| formula | bond length [Å], experimental |
|---|---|
| Kr (solid, for Kr-Kr) | 4.03 |
| BaPb3 (R-3m, BaPb3 type, shortest distance, in face-sharing octahedra, for Pb-Pb) | 3.193 |
| K2MoO2F4(H2O) (P21/c, F trans to F, for Mo-F) | 1.94 |
| MnNi0.92GeIn0.08 (for Ge-Mn, 298 K) | 2.81 |